According to lab measurements, Ca5(AsO4)3(OH) (at 589 nm, johnbaumite, single value) has a refractive index of 1.7.
According to lab measurements, ZnGeP2 (at 1064 nm, in the basal plane) has a refractive index of 3.2.
In the laboratory, Ca2BeSi2O7 (at 589 nm, gugiaite, single value) shows a refractive index of 1.7.
In the laboratory, Cu(UO2)2(AsO4)2(H2O)12 (at 589 nm, zeunerite, in the basal plane) shows a refractive index of 1.6.